Values from experiment

In the laboratory, NbN (ε, hexagonal, slight nitrogen excess) shows a unit cell of c = 11.273 Å.
According to lab measurements, Pd4Al3Si (P213, B20) has a unit cell of a = 4.84 Å.
In the laboratory, YCo5 (P6/mmm, CaCu5 type) shows a unit cell of a = 4.935 Å, c = 3.955 Å.
In the laboratory, S12(CS2) (R-3m, rhombohedral) shows a unit cell of a = 10.668 Å, c = 11.551 Å.
According to lab measurements, NiOOH (γ) has a unit cell of a = 2.82 Å, c = 20.65 Å.
In the laboratory, Na2KSb (Fm-3m, DO3 type, cubic) shows a unit cell of a = 7.723 Å.
In the laboratory, ZnMnF6 (R-3, LiSbF6 type) shows a unit cell of c = 13.29 Å.
According to lab measurements, HoSb (Fm-3m, NaCl type) has a unit cell of a = 6.13 Å.